Si (low field, without impurity scattering, 300 K) was studied experimentally, and its hole mobility equals 480 cm²/(V s). As measured, Cd (293 K) is found to have a hole mobility of 8 cm²/(V s). In0.15Ga0.85N (film, 1e+18 carriers per cm³, p-type, Mg-doped, thermally activated, Hall, 298 K) was studied experimentally, and its hole mobility equals 5.978 cm²/(V s). As measured, Si (film, polysilicon, B-implanted 5e14 cm-2, laser annealed after thermal anneal, grains 25 x 2 um) is found to have a hole mobility of 46 cm²/(V s). SiC (F-43m, 3C, 300 K) was studied experimentally, and its hole mobility equals 10 cm²/(V s). As measured, Sb2Te3 (film, 2.1e+19 carriers per cm³, 121 nm thick (00l)-oriented polycrystalline MBE film, Hall, 298 K) is found to have a hole mobility of 305 cm²/(V s). GaAs (2.4e+16 carriers per cm³, p-type, neutron transmutation doped, compensated, annealed 830 C, Hall, 298 K) was studied experimentally, and its hole mobility equals 341 cm²/(V s). Si (1.3e+17 carriers per cm³, p-type substrate, Hall, 298 K) was studied experimentally, and its hole mobility equals 298 cm²/(V s). ZnO (film, 1.9e+15 carriers per cm³, p-type, Na-diffused, on c-plane sapphire) was studied experimentally, and its hole mobility equals 7.54 cm²/(V s). Ag0.01Sn0.99S (polycrystal, 3.6e+18 carriers per cm³, 1 at.% Ag doped, 300 K) was studied experimentally, and its hole mobility equals 2 cm²/(V s). As measured, ZnSiAs2 (I-42d, 4.3e+17 carriers per cm³, p-type, 2% Se, Hall, 298 K) is found to have a hole mobility of 20 cm²/(V s). As measured, AlSb (bulk, approximate value, 300 K) is found to have a hole mobility of 420 cm²/(V s). Ru0.5Pd0.5Sb3 (1.8e+20 carriers per cm³, skutterudite, 298 K) was studied experimentally, and its hole mobility equals 74 cm²/(V s). SiC (R3m, 15R, 300 K) was studied experimentally, and its hole mobility equals 60 cm²/(V s). InAs (highest value obtained, drift, 300 K) was studied experimentally, and its hole mobility equals 450 cm²/(V s). SiC (F-43m, 3C, purest material, drift, 300 K) was studied experimentally, and its hole mobility equals 40 cm²/(V s). GaAs (relatively pure material, 300 K) was studied experimentally, and its hole mobility equals 400 cm²/(V s). As measured, GeSe2 (amorphous, drift, 298 K) is found to have a hole mobility of 0.04 cm²/(V s). GaAs (F-43m, zincblende, approximate, doping below 1e15 cm-3, 300 K) was studied experimentally, and its hole mobility equals 400 cm²/(V s). As measured, Hf0.7Ti0.3CoSn0.2Sb0.8 (half-Heusler, p-type, Sn-doped, without chalcogenide addition, Hall, 298 K) is found to have a hole mobility of 18.6 cm²/(V s). As measured, ZnTe (film, 2.9e+18 carriers per cm³, zincblende, p-type, polycrystalline, 3 at.% Cu, annealed at 250 C, Hall, 298 K) is found to have a hole mobility of 1.7 cm²/(V s). Ge (p-type, Ga-doped, 297 K Hall coefficient 240 cm3/C, Hall, 297 K) was studied experimentally, and its hole mobility equals 2070 cm²/(V s). InP (F-43m, zincblende, acceptor density about 1e15 cm-3, 300 K) was studied experimentally, and its hole mobility equals 180 cm²/(V s). As measured, Fe2SiO4 (orthosilicate, high temperature, small-polaron hopping, from conductivity and defect concentration) is found to have a hole mobility of 0.006 cm²/(V s).